## Sm (hexagonal)
Experimental results
unit cell: a = 3.63 Å

## Pb2P2O7 (high-temperature form)
Experimental results
unit cell: a = 12.85 Å, b = 7.08 Å, c = 7.1 Å

## NiO (hexagonal axes)
Experimental results
unit cell: a = 2.96 Å, c = 7.22 Å

## TbH2 (Fm-3m, β (fluorite), 300 K)
Experimental results
unit cell: a = 5.25 Å

## PdCl2 (α)
Experimental results
unit cell: a = 3.81 Å, b = 3.34 Å, c = 11 Å

## Pb6Ca2Li2(PO4)6 (P63/m, apatite)
Experimental results
unit cell: a = 9.68 Å, c = 7.11 Å

## Y3AlC (Pm-3m, perovskite)
Experimental results
unit cell: a = 4.89 Å

## Co56.4Cr22.6Mo21.0 (R phase)
Experimental results
unit cell: a = 10.9 Å, c = 19.34 Å

## KHgBr2CN(H2O)
Experimental results
unit cell: a = 4.54 Å, b = 17.38 Å, c = 4.65 Å

## LiNi0.5Co0.5O2 (α-NaFeO2 type)
Experimental results
unit cell: a = 2.85 Å, c = 14.12 Å

## Cu2FeSiS4 (orthorhombic)
Experimental results
unit cell: c = 6.16 Å

## TbScO3 (orthorhombic)
Experimental results
unit cell: a = 5.45 Å, b = 5.72 Å, c = 7.91 Å